Values from experiment

As measured, H2O (ice II, to ice V, 239.15 K) is found to have a transition pressure of 0.4119 GPa.

As measured, LaFeO3 (Imma, powder, orthorhombic perovskite, Ibmm, to isosymmetric low-spin Ibmm phase, first-order, sluggish, approximate, 298 K) is found to have a transition pressure of 38 GPa.